Laboratory data

Q: What bulk modulus has been measured for Al (approximate, rounded value)?
A: 70 GPa.

Task: give the experimental result for AlSb (4-coordinate).
Answer: bulk modulus 57.3 GPa

Q: What bulk modulus has been measured for Gd (298 K)?
A: 37.6 GPa.

Q: What bulk modulus has been measured for SrTiO3 (Pm-3m, perovskite)?
A: 179 GPa.

Q: What bulk modulus has been measured for SiC (1273 K)?
A: 191 GPa.

Task: give the experimental result for C (polycrystal, diamond, isotropic aggregate, averaged from measured single-crystal elastic constants, 300 K).
Answer: bulk modulus 442 GPa

Q: What bulk modulus has been measured for NaCl (Fm-3m, NaCl structure, 800 K)?
A: 15.7 GPa.

Q: What bulk modulus has been measured for Ge2Sb2Te5 (metastable cubic)?
A: 39 GPa.

Task: give the experimental result for NaCl (halite).
Answer: bulk modulus 23.2 GPa

Task: give the experimental result for EuB6 (from elastic constants, 200 K).
Answer: bulk modulus 167 GPa

Task: give the experimental result for La0.18Y1.82O3 (ceramic, cubic).
Answer: bulk modulus 144.5 GPa

Q: What bulk modulus has been measured for Fe (bcc)?
A: 168.3 GPa.